By experiment, one obtains for GaAs (doped n-type, plasma frequency 135 cm-1, Hall) an electron mobility of 2900 cm²/(V s).

By experiment, one obtains for SiC (P63mc, 4H, bulk mobility) an electron mobility of 1000 cm²/(V s).

Measurements on CdS (purest material available, drift, 300 K) yield an electron mobility of 340 cm²/(V s).

By experiment, one obtains for GaAs (1e+17 carriers per cm³, doped, 1e17 cm-3) an electron mobility of 4300 cm²/(V s).